composition	elastic constant C11 (lab-measured) [GPa]
Th (80 K)	77.7
CsH2AsO4	51.6
Nb	240.2
Ag0.96Au0.04 (294 K)	124.27
Be (P63/mmc, hcp α, 99.1% pure, 298 K)	288.8
NaBr (Fm-3m, NaCl type, 298 K)	39.7
GaAs (cubic, 298 K)	118.77
Au (gold, 298 K)	191
TiO2 (P42/mnm, rutile, 100 K)	284.2
Si (293 K)	165
NaMgF3 (perovskite, 298 K)	126
ZnTe (cubic, constant E, 298 K)	71.34